| formula | superconducting temperature [K], lab-measured |
|---|---|
| ScAu (Pm-3m, CsCl type) | 2 |